composition	heat of fusion (experimental) [kJ/mol]
NaOH(H2O)	16.11
NaReO4	32.6
PaCl5	39.4
AuPb2	24
CsIO3	13
PbCl2	21.75
H2O2 (solid)	12.5
N2O (solid)	6.5
Xe (solid)	2.29
Ge	37.03
CO (hexagonal)	0.84
SO2	7.401
Na2CrO4	24
PbCl2 (orthorhombic)	23.85
CdTe (F-43m, zincblende, given as heat of crystallization)	57
LiBO2	34.6
LiNO3	26
GeO2 (cI (high-temperature form))	17.2
Na2SO4(H2O)10 (incongruent melting)	78.7
Mg	9.029
Dy (cubic)	11.06
AgNO3	11.53
Na2B4O7 (triclinic)	81.17
GdF3 (hexagonal)	52.4
SnS	32
Sn	6.97
Sm (cI)	8.62
WOF4 (C2/m)	5
Ne (solid)	0.339
NaNO3 (I)	15.464
K2B4O7 (derived from crystal and glass enthalpies)	104.5
H2SO4(H2O)4	30.64